Reported measurements

composition	linear thermal expansion coefficient (measured) [10⁻⁶/K]
La0.7Sr0.3CoO3 (approximate value)	23
MgO (600 K)	13.42
ZrSiO4 (tetragonal, in the basal plane, 573 to 1173 K)	3.6
GeO2 (in the basal plane, 300 K)	6
KNO3 (273 to 373 K)	78
Cr0.264Fe0.736 (well-annealed, provisional values, 400 K)	10.3
Hg (solid, solid mercury, along c)	47
Ni (polycrystal, 81 to 289 K)	10
UO2 (Fm-3m, fluorite, 298 to 773 K)	8.48
Cu (typical engineering value)	16.7
HgTe (F-43m, zincblende, 77 K)	2
ZrO2 (tetragonal, approximate value, along c)	15
Mo (298 to 373 K)	5.1
BaYCo2O6 (oxygen-deficient (O6-δ), 353 to 1173 K)	15.8
Mg2SiO4 (wadsleyite, along a, 293 to 1073 K)	14.8
Pt (500 K)	9.5
InAs (F-43m, zincblende)	5.19
Cd (hcp, 293 K)	31.3
KH2PO4 (in the basal plane, 270 K)	25.6
La0.6Sr0.4Co0.2Fe0.8O3 (oxygen-deficient (O3-x))	14
Ta2O5 (film)	1.64
Fe0.813Al0.187 (10 wt% Al, well-annealed, provisional value, 900 K)	15.8
ZrSiO4 (ceramic, 293 to 1273 K)	4.1
AgGaS2 (I-42d, powder, chalcopyrite, along c, 667 K)	-18.43